Values from experiment

composition, source, refractive index
"ZnO (at 1550 nm, hydrothermally grown, along c)", measured, 1.9
"CsCl (at 589 nm, eight-coordinate)", measured, 1.6